LiI (Fm-3m, NaCl type, 298 K) was studied experimentally, and its volume thermal expansion coefficient equals 177 10⁻⁶/K.
As measured, Fe (austenite, austenite, same value given for 0 to 1.4% C, mean coefficient) is found to have a volume thermal expansion coefficient of 70 10⁻⁶/K.
As measured, MgSiO3 (I41/a, garnet) is found to have a volume thermal expansion coefficient of 22 10⁻⁶/K.
ZnFe2O4 (Fd-3m, spinel, zero-pressure value from high-pressure/high-temperature data) was studied experimentally, and its volume thermal expansion coefficient equals 27.5 10⁻⁶/K.